composition, source, bond length [Å]
"Pu6Co (I4/mcm, U6Mn type, for Pu-Co)", experimental, 2.81
"BaO (Fm-3m, NaCl structure, for Ba-O)", experimental, 2.76
"NaLi2BO3 (P21/c, middle of three B-O distances, for B-O)", experimental, 1.38
"K2SeO4 (Pnma, II, shortest K(1)-O distance, for K-O)", experimental, 2.64
"Cs2Te2O5 (Pbca, Te(2) site, shortest bond, for Te-O)", experimental, 1.83
"K3Cr(CN)3(O2)2 (P2/c, monoclinic, within peroxide group, for O-O)", experimental, 1.45
"EuI2 (SrI2 type, mean over seven neighbours, for Eu-I)", experimental, 3.34
"K (Im-3m, bcc, for K-K)", experimental, 4.544
"Hf (hexagonal, to closest atom out of basal plane, for Hf-Hf)", experimental, 3.13
"Gd3Co (Pnma, Fe3C type, for Co-Gd)", experimental, 2.71
"Cs2Pt2(NO2)2(NH3)2Br6 (Pnma, N of NH3 ligand, for Pt-N)", experimental, 2.076
"La0.9Sr0.1FeO3 (orthorhombic perovskite, Fe-O1 bond, for Fe-O)", experimental, 1.9858